- Ni3Al: density (lab-measured) 7.4 g/cm³